Experimental results

Experiment gives Sr (at T about half the Debye temperature, calorimetric) a Debye temperature of 170 K.
Experiment gives ZnSe a Debye temperature of 271 K.
Experiment gives PbS (Fm-3m, cubic NaCl, three-dimensional Debye fit, 50 K to room temperature, calorimetric) a Debye temperature of 225 K.
Experiment gives RbBr (Fm-3m, NaCl structure, elastic, 298 K) a Debye temperature of 136 K.
Experiment gives K (from heat capacity at T near the Debye temperature, calorimetric) a Debye temperature of 99 K.
Experiments find that CaF2 (low-temperature limit T to 0, from elastic data, elastic) has a Debye temperature of 514 K.
Experiments find that Sb (approximate value, 0 to 300 K) has a Debye temperature of 200 K.
Experiments find that Mg2SiO4 (Pnma, olivine (α), mean over 350-700 K, from heat capacity, calorimetric, 350 to 700 K) has a Debye temperature of 914 K.
Experiment gives Nb2AlC (211 MAX phase, elastic) a Debye temperature of 577 K.
Experiments find that GaAs (elastic) has a Debye temperature of 314 K.
Experiment gives Hg (solid, low-temperature limit, calorimetric) a Debye temperature of 72 K.
Experiments find that Fe (minor C, Si, Mn, 0.27% Ni impurities, elastic, 298 K) has a Debye temperature of 464 K.
Experiment gives Cd (Bloch-Grüneisen fit, high-temperature value (theta/3 to theta), resistivity) a Debye temperature of 130 K.
Experiment gives C (graphite) a Debye temperature of 410 K.
Experiments find that Te (trigonal, low-temperature limit, calorimetric) has a Debye temperature of 152 K.
Experiment gives Pb (limit at 0 K, elastic) a Debye temperature of 105 K.